Experimental results

Q: What birefringence has been measured for Al2Si2O5(OH)4 (at 589 nm, dickite)?
A: 0.006.

Task: give the experimental result for Ba0.25Sr0.75Nb2O6 (at 632.8 nm, 298 K).
Answer: birefringence 0.013

Task: give the experimental result for Mg2Si2O6 (enstatite (orthorhombic)).
Answer: birefringence 0.009

Q: What birefringence has been measured for KFe2Al(Si2Al2O10)(OH)2 (siderophyllite)?
A: 0.05.

Task: give the experimental result for SiO2 (at 589 nm, β-quartz (low, trigonal)).
Answer: birefringence 0.0091

Q: What birefringence has been measured for BeAl2O4 (at 589 nm, chrysoberyl, approximate, natural gem)?
A: 0.009.

Task: give the experimental result for CaTiO3 (perovskite, orthorhombic).
Answer: birefringence 0.017

Task: give the experimental result for LiAlSi2O6 (at 589 nm, spodumene, kunzite variety).
Answer: birefringence 0.015

Q: What birefringence has been measured for Li2SO4 (at 589 nm)?
A: 0.01.

Q: What birefringence has been measured for NaCa2Si3O8(OH) (at 589 nm, pectolite, gamma minus alpha)?
A: 0.035.

Q: What birefringence has been measured for NaAlSi3O8 (P-1, at 589 nm, albite)?
A: 0.01.

Task: give the experimental result for Cu3(CO3)2(OH)2 (at 589 nm, azurite).
Answer: birefringence 0.108